Measured properties

Task: give the experimental result for GaP (low temperature, from fit to distant pair lines).
Answer: static permittivity 11.02

Task: give the experimental result for PbMg0.2167Nb0.4333Ti0.35O3 (along [001]).
Answer: static permittivity 3100

Q: What static permittivity has been measured for Ca(Pr0.5Ta0.5)O3 (ceramic, perovskite, microwave frequency)?
A: 24.

Q: What static permittivity has been measured for CuCl (F-43m, zincblende)?
A: 7.3.

Q: What static permittivity has been measured for Al2O3 (ceramic, at 10 MHz, 96% alumina ceramic)?
A: 9.6.

Task: give the experimental result for LiNbO3 (3m, unclamped, near-stoichiometric Li/Nb=0.99, in the basal plane).
Answer: static permittivity 87

Q: What static permittivity has been measured for BaTiO3 (tetragonal 4mm, along a)?
A: 4300.

Task: give the experimental result for Ba4.78Na1.22Nb9.22Ti0.78O30 (along a, 298 K).
Answer: static permittivity 187